Researchers measured MoO2Cl2 (298 K) and found that its heat capacity is 104 J/(mol K).